Laboratory data

formula & method & Néel temperature [K] \\
\hline
SmOs2Si2 & experiment & 5 \\
NaFeO2 (Pna21, β) & experiment & 723 \\
CuFeS2 (I-42d, chalcopyrite) & experiment & 800 \\
ErNi1.6Pt0.4B2C & experiment & 4.7 \\
Mn2Ge0.12Sb0.88 & experiment & 244 \\
FeO (susceptibility maximum; probably not exactly stoichiometric) & experiment & 198 \\
CoSO4 (β) & experiment & 12 \\
CeSb (approximate value) & experiment & 16 \\